As measured, Ce (298 K) is found to have a bulk modulus of 20.8 GPa. LiF was studied experimentally, and its bulk modulus equals 66.8 GPa. As measured, Ti2InC is found to have a bulk modulus of 148 GPa. MgCO3 (R-3c, magnesite, isothermal) was studied experimentally, and its bulk modulus equals 112 GPa. As measured, RbCl (from single-crystal elastic constants, 181 K) is found to have a bulk modulus of 17.2 GPa. As measured, Ag (polycrystal, 293 K) is found to have a bulk modulus of 103 GPa. As measured, MgO (Fm-3m, B1, from high-pressure experiments) is found to have a bulk modulus of 163 GPa. KI was studied experimentally, and its bulk modulus equals 12.2 GPa. Mg (hcp) was studied experimentally, and its bulk modulus equals 36 GPa. Mn3Al2Si3O12 (garnet, adiabatic, Hill average of single-crystal constants, 298 K) was studied experimentally, and its bulk modulus equals 171.8 GPa. RbF (Fm-3m, NaCl structure) was studied experimentally, and its bulk modulus equals 27.1 GPa. Mg3Al2(SiO4)3 (garnet, 298 K) was studied experimentally, and its bulk modulus equals 175 GPa. As measured, CaMgSi2O6 (C2/c, diopside, isothermal) is found to have a bulk modulus of 109 GPa. PbWO4 was studied experimentally, and its bulk modulus equals 67 GPa. As measured, Fe0.98O (wüstite, pressure derivative assumed 4) is found to have a bulk modulus of 169 GPa. TlBr (adiabatic) was studied experimentally, and its bulk modulus equals 22.4 GPa. As measured, Mo (fiber) is found to have a bulk modulus of 261 GPa. SrS (Fm-3m, rock-salt (B1)) was studied experimentally, and its bulk modulus equals 58 GPa. As measured, ZrFe2 (Fd-3m, C15, 0.9% porosity) is found to have a bulk modulus of 148.2 GPa. AgF (6-coordinated) was studied experimentally, and its bulk modulus equals 61 GPa. Al2O3 (R-3c, corundum type, ruby, 0.05 mol% Cr, 300 K) was studied experimentally, and its bulk modulus equals 254 GPa. As measured, SnO2 (P42/mnm, cassiterite) is found to have a bulk modulus of 205 GPa. Ag was studied experimentally, and its bulk modulus equals 109 GPa. Cr2N was studied experimentally, and its bulk modulus equals 275 GPa.